As measured, Tl2Sb6As4S16 (Pna21, pierrotite, calculated from X-ray cell) is found to have a density of 4.75 g/cm³. As measured, Pd82.4Si17.6 (amorphous) is found to have a density of 10.57 g/cm³. Ho (hexagonal, 298 K) was studied experimentally, and its density equals 8.781 g/cm³. ZnBr2 (orthorhombic) was studied experimentally, and its density equals 4.2 g/cm³. As measured, ZrB2 is found to have a density of 6.2 g/cm³. SiC (ceramic, hot-pressed with about 2 wt% BeO) was studied experimentally, and its density equals 3.2 g/cm³. GdC2 was studied experimentally, and its density equals 6.94 g/cm³. NH4Al(SO4)2(H2O)12 (tschernigite) was studied experimentally, and its density equals 1.64 g/cm³. CaBr2 (298 K) was studied experimentally, and its density equals 3.35 g/cm³. As measured, TiCl4 (P21/c, monoclinic) is found to have a density of 2.11 g/cm³. As measured, Fe (approximate value, 298 K) is found to have a density of 7.85 g/cm³. As measured, Y (Im-3m, β, bcc, high-temperature phase) is found to have a density of 4.25 g/cm³. As measured, Na3AsO4(H2O)12 (298 K) is found to have a density of 1.754 g/cm³. As measured, Li2NbOF5 (P-31m, powder, Li2ZrF6 type) is found to have a density of 3.8 g/cm³. PbS (Fm-3m, NaCl type, X-ray density from lattice constant) was studied experimentally, and its density equals 7.597 g/cm³. K2Sn2S5 (monoclinic, calculated from the measured cell) was studied experimentally, and its density equals 3.35 g/cm³.